By experiment, one obtains for AuSb2 (relative to Au in Pt (197Au, 77 keV), for Au) an isomer shift of 2.18 mm/s. By experiment, one obtains for Fe4(Fe(CN)6)3 (Turnbull's blue, high-spin Fe3+ site, relative to Fe metal, for Fe, 1.6 K) an isomer shift of 0.56 mm/s. Measurements on Sn (β (white tin), relative to BaSnO3, for Sn, 298 K) yield an isomer shift of 2.56 mm/s. By experiment, one obtains for CuCrSnSe4 (relative to BaSnO3 source, for Sn) an isomer shift of 1.51 mm/s. By experiment, one obtains for K4Ru(CN)6 (relative to Ru metal, for Ru, 4.2 K) an isomer shift of -0.25 mm/s. By experiment, one obtains for Lu2Fe14B (16k2 site, vs 57Co in Pd source, for Fe, 298 K) an isomer shift of -0.32 mm/s. Measurements on Fe2.5Cr0.5Al0.5Si0.5 (relative to alpha-Fe; Fe with 7 Fe nearest neighbours (disorder component), for Fe, 298 K) yield an isomer shift of 0.026 mm/s. Measurements on Eu3O4 (151Eu, Eu2+, against Eu2O3, for Eu, 298 K) yield an isomer shift of -12.6 mm/s. By experiment, one obtains for MnFeF5(H2O)2 (Fe3+ site, relative to metallic iron at RT, for Fe, 295 K) an isomer shift of 0.483 mm/s. Measurements on KFe3(SO4)2(OH)6 (powder, jarosite, relative to alpha-Fe; K-rich natural mineral, Aso mine, for Fe, 290 K) yield an isomer shift of 0.38 mm/s. By experiment, one obtains for FeCl2 (relative to stainless steel, octahedral Fe2+, includes second-order Doppler shift, for Fe) an isomer shift of 1.19 mm/s. By experiment, one obtains for SnSe (orthorhombic, relative to BaSnO3, for Sn, 300 K) an isomer shift of 3.31 mm/s. Measurements on Pd (dilute 119Sn impurity in host metal, relative to alpha-Sn, for Sn, 298 K) yield an isomer shift of -0.64 mm/s. Measurements on SnTe (relative to SnO2, for Sn) yield an isomer shift of 3.33 mm/s. Measurements on SnF4 (relative to SnO2, for Sn) yield an isomer shift of -0.25 mm/s. Measurements on FeOOH (powder, β, against sodium nitroprusside; annealed at 453 K, for Fe, 298 K) yield an isomer shift of 0.65 mm/s. By experiment, one obtains for TmFe4B (against alpha-Fe, 2d+2c sites, 1 B neighbour, for Fe, 300 K) an isomer shift of -0.2 mm/s. Measurements on Mg0.676Fe0.521Al1.773Ti0.018O4 (Fd-3m, spinel, vs room-temperature alpha-iron; Fe3+, smaller-area doublet, for Fe, 220 K) yield an isomer shift of 0.37 mm/s. Measurements on Sn (β, relative to BaSnO3 at 295 K, for Sn, 295 K) yield an isomer shift of 2.56 mm/s. Measurements on Fe2O3 (R-3c, powder, hematite, relative to alpha-Fe, natural ore component, for Fe, 298 K) yield an isomer shift of 0.37 mm/s. Measurements on K3SbCl6 (relative to SnO2 (or CaSnO3) source, source also at 80 K, for Sb, 80 K) yield an isomer shift of -18.2 mm/s. By experiment, one obtains for FeCO3 (siderite, against alpha-Fe; natural mineral in paleosol topsoil, for Fe, 85 K) an isomer shift of 1.33 mm/s. By experiment, one obtains for Ni0.8Fe0.2H0.044 (fcc, relative to 57Co in Rh source at 4.2 K, for Fe, 4.2 K) an isomer shift of -0.098 mm/s. Measurements on In (relative to alpha-Fe; dilute 57Fe source atoms in this host, sign converted to absorber convention, for Fe, 298 K) yield an isomer shift of 0.53 mm/s.